| composition | longitudinal speed of sound [km/s], measured |
|---|---|
| SrTiO3 (along [110], 293 K) | 8.1 |
| ZnS (hexagonal, along c, 293 K) | 5.8 |
| Mg2SiO4 (forsterite, along [010]) | 7.9 |
| NaBr (Fm-3m, rock salt, Hill average of single-crystal elastic constants, 300 K) | 3.3 |